By experiment, one obtains for Er2(SO4)3(H2O)8 (for Er, 300 K) an effective paramagnetic moment of 9.4 μB. By experiment, one obtains for Cs2CrOCl5 (Fm-3m, K2PtCl6 type, from Curie-Weiss fit, for Cr) an effective paramagnetic moment of 1.8 μB. By experiment, one obtains for Yb0.9Rh4Sb10.2Sn1.8 (Im-3, filled skutterudite, low-temperature fit, for Yb) an effective paramagnetic moment of 2.76 μB. By experiment, one obtains for Er2PdSi3 (for Er) an effective paramagnetic moment of 9.5 μB.